Values from experiment

Experiment gives Cu (bonding wire) a linear thermal expansion coefficient of 16 10⁻⁶/K.
Experiments find that Fe (273 to 573 K) has a linear thermal expansion coefficient of 14 10⁻⁶/K.